Experimental results

[measured] BaTiSi3O9 (at 589 nm, benitoite, greatest principal value): refractive index = 1.8
[measured] LiNbO3: refractive index = 2.2
[measured] KMg3AlSi3O10(OH)2 (at 589 nm, phlogopite, middle principal value): refractive index = 1.6
[measured] Ge20Se80 (amorphous, at 1550 nm, bulk glass): refractive index = 2.4
[measured] Ca2SiO4 (at 589 nm, biaxial positive form, middle principal value): refractive index = 1.7
[measured] SiO2 (amorphous, at 589 nm, mean index): refractive index = 1.5
[measured] TiO2 (at 589 nm, rutile, synthetic, greatest principal value): refractive index = 2.9
[measured] NaCl (Fm-3m, at 10018.4 nm, rock salt, in air): refractive index = 1.5
[measured] InSb (at 2070 nm, 300 K): refractive index = 4
[measured] GaP (film, at 550 nm): refractive index = 3.4
[measured] Sn(TaO3)2 (at 589 nm, greatest principal value): refractive index = 2.5
[measured] TiO2 (at 589 nm, brookite, middle principal value): refractive index = 2.6